When Li3OCl0.5Br0.5 (anti-perovskite, for Li) is measured, the activation energy of ionic conduction is 0.18 eV. When NaCl (low-temperature region) is measured, the activation energy of ionic conduction is 0.91065 eV. Researchers measured Li3PO4 (amorphous, film, sputtered film, for Li) and found that its activation energy of ionic conduction is 0.68 eV. Researchers measured HClO4(H2O)5.5 (solid, above 165 K, for H) and found that its activation energy of ionic conduction is 0.35 eV. Researchers measured La9.33Si5.7Ti0.3O26 (ceramic, apatite, total conductivity (grain plus grain boundary), low-density sintered, for O, 873 to 973 K) and found that its activation energy of ionic conduction is 0.716 eV. When PbSnF4 (β, fluorite, for F) is measured, the activation energy of ionic conduction is 0.14 eV. Researchers measured LaF3 (tysonite, for F) and found that its activation energy of ionic conduction is 0.4 eV. When Ag3SI (α, for Ag) is measured, the activation energy of ionic conduction is 0.08 eV. When Cu2HgI4 (polycrystal, β, extrinsic, pressed pellet, for Cu) is measured, the activation energy of ionic conduction is 0.28 eV. When Sr3Sr1.18Nb1.82O9 (protonic conduction, oxygen-deficient (delta not given), for H) is measured, the activation energy of ionic conduction is 0.97 eV. Researchers measured LiHf2(PO4)3 (NASICON, for Li) and found that its activation energy of ionic conduction is 0.44 eV. When Gd0.2Ce0.8O1.9 (ceramic, total conductivity in nitrogen, sintered at 1450 C, for O) is measured, the activation energy of ionic conduction is 0.78 eV. When H3OUO2PO4(H2O)3 (ceramic, proton conduction, below 273 K, approximate, for H) is measured, the activation energy of ionic conduction is 0.65 eV. Researchers measured AgCl (near melting point, for Ag) and found that its activation energy of ionic conduction is 0.9 eV. When Cu1.75Se (for Cu) is measured, the activation energy of ionic conduction is 0.05 eV. Researchers measured CuTa2O6 (defect perovskite, for Cu) and found that its activation energy of ionic conduction is 0.36 eV. When Li9.54Si1.74P1.44S11.7Cl0.3 (tetragonal, for Li) is measured, the activation energy of ionic conduction is 0.24 eV. Researchers measured Li10GeP2S12 (for Li) and found that its activation energy of ionic conduction is 0.24 eV. Researchers measured Rb4Cu16I7Cl13 (for Cu) and found that its activation energy of ionic conduction is 0.07 eV. Researchers measured TlCl (below melting point) and found that its activation energy of ionic conduction is 0.7842 eV. When H3OClO4 (solid, for H, 263 to 321 K) is measured, the activation energy of ionic conduction is 0.37 eV. When Li10.3Al0.3Sn0.7P2S12 (for Li) is measured, the activation energy of ionic conduction is 0.29 eV. When Li5AlO4 (amorphous, glass, for Li, 298 to 573 K) is measured, the activation energy of ionic conduction is 0.5 eV. Researchers measured LiAlSiO4 (1D conduction, crystalline, for Li) and found that its activation energy of ionic conduction is 1 eV.